Values from experiment

In the laboratory, KAlSi3O8 (at 589 nm, felspar, middle principal value) shows a refractive index of 1.524. In the laboratory, CaZn2Si2O7(H2O) (at 589 nm, junitoite, greatest principal value) shows a refractive index of 1.672. According to lab measurements, Zn(AsO3)(OH)(H2O) (at 589 nm, koritnigite, single value) has a refractive index of 1.652. In the laboratory, Na0.2Ca0.8Al1.8Si2.2O8 (at 589 nm, low plagioclase (bytownite), least principal value) shows a refractive index of 1.5671. In the laboratory, CaAl2Si6O16(H2O)5 (at 589 nm, epistilbite, middle principal value) shows a refractive index of 1.515. In the laboratory, NaSc(SO4)2 (at 589 nm, β, greatest principal value) shows a refractive index of 1.569. According to lab measurements, TeO2 (amorphous, at 589 nm) has a refractive index of 2.2. According to lab measurements, (NH4)2HPO4 (at 589 nm, monoclinic, 298 K) has a refractive index of 1.52. In the laboratory, Cu(UO2)2(PO4)2(H2O)8 (at 650 nm, torbernite, air dried to 8 H2O, along c) shows a refractive index of 1.622. In the laboratory, Rb2MnF6 (P63mc, hexagonal, K2MnF6 type, approximate, mean of weakly birefringent crystal) shows a refractive index of 1.5. According to lab measurements, CsAlSiO4 (at 589 nm) has a refractive index of 1.574. In the laboratory, Ni (at 589 nm, 300 K) shows a refractive index of 1.85. According to lab measurements, Ca2SiO4 (at 589 nm, larnite, least principal value) has a refractive index of 1.707. According to lab measurements, KAlSi3O8 (at 589 nm, orthoclase) has a refractive index of 1.52. In the laboratory, Ca3Al2O6(H2O)11 (at 589 nm, in the basal plane) shows a refractive index of 1.53. According to lab measurements, HFe(SO4)2(H2O)4 (at 589 nm, rhomboclase, artificial, middle principal value) has a refractive index of 1.555. According to lab measurements, BiF3 (film, at 1000 nm) has a refractive index of 1.74. According to lab measurements, Pb (Fm-3m, at 589 nm, fcc, yellow light) has a refractive index of 2.01. In the laboratory, Be3Al2Si6O18 (P6/mcc, at 589 nm, beryl, in the basal plane) shows a refractive index of 1.574. In the laboratory, CaAl2Si3O10(H2O)3 (at 589 nm, scolectite) shows a refractive index of 1.517. According to lab measurements, CaTiO3 (at 589 nm, perovskite, mean of principal indices) has a refractive index of 2.38. In the laboratory, LiNbO3 (long-wavelength limit, along c) shows a refractive index of 2.14. According to lab measurements, NaAl3(PO4)2(OH)4 (at 589 nm, brazilianite, monoclinic, least principal value) has a refractive index of 1.602. According to lab measurements, Al2SiO5 (at 589 nm, kyanite, mean index) has a refractive index of 1.72.